Measured properties

As measured, SnO2 (at 589 nm, cassiterite, along c) is found to have a refractive index of 2.101. As measured, Al4(SO4)(OH)10(H2O)5 (at 589 nm, felsöbanyaite, in the basal plane) is found to have a refractive index of 1.516. Mg2CO3(OH)2(H2O)3 (at 589 nm, artinite, least principal value) was studied experimentally, and its refractive index equals 1.489. As measured, BaSiO3 (at 656.3 nm, orthorhombic, middle principal value) is found to have a refractive index of 1.67. As measured, Mn3Al2(SiO4)3 (Ia-3d, at 589 nm, garnet (spessartine), natural gem mineral) is found to have a refractive index of 1.81. As measured, Fe2(AsO4)(SO4)(OH)(H2O)5 (at 589 nm, sarmientite, biaxial crystal) is found to have a refractive index of 1.635. Al2O3 (ruby, ruby, Cr-doped) was studied experimentally, and its refractive index equals 1.77. As measured, CaCO3 (powder, average over orientations) is found to have a refractive index of 1.58. As measured, SiO2 (amorphous, film, atmospheric-pressure CVD film) is found to have a refractive index of 1.44. As measured, NiSO4(H2O)6 (at 431 nm, tetragonal, relative to air, in the basal plane) is found to have a refractive index of 1.5228. As measured, Na2C2O6 (least principal value) is found to have a refractive index of 1.41. As measured, Al2O3 (at 694 nm, ruby, Cr-doped laser crystal) is found to have a refractive index of 1.76. LiAlSi4O10 (at 589 nm, petalite, least principal value) was studied experimentally, and its refractive index equals 1.506. Al2O3 (film, antireflection coating) was studied experimentally, and its refractive index equals 1.6. AlSb (zincblende) was studied experimentally, and its refractive index equals 3.2. CrCl3 (at 589 nm) was studied experimentally, and its refractive index equals 1.64. CdSe (beyond 8 um) was studied experimentally, and its refractive index equals 2.42. (UO2)6(SO4)(OH)10(H2O)12 (at 589 nm, uranopilite, greatest principal value) was studied experimentally, and its refractive index equals 1.631. As measured, Ca2B6O11(H2O)5 (P21/c, at 589 nm, colemanite, least principal value) is found to have a refractive index of 1.5863. As measured, ThB2O5 (at 589 nm, greatest principal value) is found to have a refractive index of 1.823. MgF2 (approximate, infrared) was studied experimentally, and its refractive index equals 1.36. As measured, Al2Be3Si6O18 (P6/mcc, at 589 nm, beryl, colourless variety, in the basal plane) is found to have a refractive index of 1.5684. Ge (film, at 10000 nm) was studied experimentally, and its refractive index equals 4.2. CaB2O4(H2O)2 (P21/c, at 589 nm, uralborite, least principal value) was studied experimentally, and its refractive index equals 1.604.